Experimental results

When CsCaCl3 is measured, the density is 2.9 g/cm³. When TiC (298 K) is measured, the density is 4.92 g/cm³. When CdS (hexagonal) is measured, the density is 4.8 g/cm³. When CdAl2S4 (I-4, defect chalcopyrite) is measured, the density is 3.06 g/cm³. Researchers measured CaSO4 (Dy-doped phosphor) and found that its density is 2.95 g/cm³. Researchers measured ThSi2 (tetragonal) and found that its density is 7.79 g/cm³. When NaBSi2O5(OH)2 (P21, searlesite, X-ray density) is measured, the density is 2.46 g/cm³. When Ti (Im-3m, β, 1173 K) is measured, the density is 4.32 g/cm³. When Ce2O3 is measured, the density is 6.6 g/cm³. When SiO2 (quartz, mineral average) is measured, the density is 2.65 g/cm³. Researchers measured V2PC (211 MAX phase, theoretical density from lattice parameters) and found that its density is 5.38 g/cm³. When NaAlSi3O8 (albite, approximate, from specific gravity) is measured, the density is 2.62 g/cm³.